Laboratory data

CdTe (acceptor, for Cu) by measurement -> defect level above the valence band 0.15 eV